{"formula": "Al2O3 (R-3c, ceramic, α, >99.8% alumina, grain size 3-6 um)", "source": "measured", "Vickers hardness [kgf/mm²]": 2300}
{"formula": "ZrSi2 (HV 0.10 (0.1 kgf load))", "source": "measured", "Vickers hardness [kgf/mm²]": 1025}
{"formula": "TiSi2", "source": "measured", "Vickers hardness [kgf/mm²]": 890}
{"formula": "Al2O3 (hexagonal, 50 g load)", "source": "measured", "Vickers hardness [kgf/mm²]": 3000}
{"formula": "MoS2 (microhardness)", "source": "measured", "Vickers hardness [kgf/mm²]": 26}
{"formula": "V0.927Ga0.073 (polycrystal, as melted, 140 ppm C)", "source": "measured", "Vickers hardness [kgf/mm²]": 185}
{"formula": "Cu0.581Ni0.419 (polycrystal, annealed, typical value)", "source": "measured", "Vickers hardness [kgf/mm²]": 90}
{"formula": "Rh (film, electroplated, approximate)", "source": "measured", "Vickers hardness [kgf/mm²]": 800}
{"formula": "Ta (polycrystal, bulk metallurgical metal)", "source": "measured", "Vickers hardness [kgf/mm²]": 87}
{"formula": "Ti (polycrystal, commercial purity Grade 2, annealed at 710 C, undeformed, 298 K)", "source": "measured", "Vickers hardness [kgf/mm²]": 140}
{"formula": "USiO4 (coffinite)", "source": "measured", "Vickers hardness [kgf/mm²]": 258}
{"formula": "SiC (ceramic)", "source": "measured", "Vickers hardness [kgf/mm²]": 2400}
{"formula": "Mg (polycrystal, 99.9% purity)", "source": "measured", "Vickers hardness [kgf/mm²]": 28.9}
{"formula": "SiC", "source": "measured", "Vickers hardness [kgf/mm²]": 2600}
{"formula": "C (Fd-3m, diamond, highest value)", "source": "measured", "Vickers hardness [kgf/mm²]": 10400}
{"formula": "Fe2.5Co71.5Mn3Si8B15 (amorphous)", "source": "measured", "Vickers hardness [kgf/mm²]": 900}
{"formula": "Mo (300 K)", "source": "measured", "Vickers hardness [kgf/mm²]": 160}
{"formula": "FeTiO3 (ilmenite, 0% MgO)", "source": "measured", "Vickers hardness [kgf/mm²]": 560}
{"formula": "C (Fd-3m, (111) face, diamond, natural type IIa, 1 kg load, along <112>, 293 K)", "source": "measured", "Vickers hardness [kgf/mm²]": 11200}
{"formula": "Mg5Th (second-phase crystals in Mg alloy, 423 K)", "source": "measured", "Vickers hardness [kgf/mm²]": 258}
{"formula": "HfO2 (monoclinic, HV0.05)", "source": "measured", "Vickers hardness [kgf/mm²]": 1100}
{"formula": "FeB (film, layer on 0.07% C steel, non-electrolysis boriding at 950 C, microhardness)", "source": "measured", "Vickers hardness [kgf/mm²]": 1950}
{"formula": "Cu (soft copper, 298 K)", "source": "measured", "Vickers hardness [kgf/mm²]": 50}
{"formula": "Ir (1073 K)", "source": "measured", "Vickers hardness [kgf/mm²]": 112}
{"formula": "MnO2 (pyrolusite, perpendicular to fibers)", "source": "measured", "Vickers hardness [kgf/mm²]": 76}
{"formula": "Al2O3 (film, plasma-sprayed coating, mainly gamma with traces of alpha, about 2% porosity)", "source": "measured", "Vickers hardness [kgf/mm²]": 1310}
{"formula": "ZrN", "source": "measured", "Vickers hardness [kgf/mm²]": 1988}
{"formula": "PbF2 ((111) face, cubic)", "source": "measured", "Vickers hardness [kgf/mm²]": 133}
{"formula": "Cr23C6 (approximate)", "source": "measured", "Vickers hardness [kgf/mm²]": 1050}
{"formula": "Al0.5CoCrCuFeNi (polycrystal, fcc, as-cast)", "source": "measured", "Vickers hardness [kgf/mm²]": 208}
{"formula": "MoNbTaW (Im-3m, bcc)", "source": "measured", "Vickers hardness [kgf/mm²]": 454}
{"formula": "TiN (film, fcc)", "source": "measured", "Vickers hardness [kgf/mm²]": 2400}